Reported measurements

Q: What thermal conductivity has been measured for MgO (293 K)?
A: 53 W/(m K).

Task: give the experimental result for Cr (400 K).
Answer: thermal conductivity 91 W/(m K)

Q: What thermal conductivity has been measured for Si (lattice part)?
A: 150 W/(m K).

Q: What thermal conductivity has been measured for Al2O3 (single crystal or low-porosity sintered, 673 K)?
A: 13 W/(m K).

Q: What thermal conductivity has been measured for CoSi (293 K)?
A: 14 W/(m K).

Task: give the experimental result for Be (77 K).
Answer: thermal conductivity 1800 W/(m K)

Q: What thermal conductivity has been measured for FeSi2 (polycrystal, β, ball-milled and hot-pressed at 900 C, no second phase added, 298 K)?
A: 5.5 W/(m K).

Q: What thermal conductivity has been measured for Mg2SiO4 (forsterite, 295 K)?
A: 5.1 W/(m K).